Band gap
- silver antimony disulfide: 1.72 eV
- germanium(II) sulfide (GeS): 1.65 eV
- Tl4Sn5S12: 1.51 eV
- Li2EuGeS4: 2.54 eV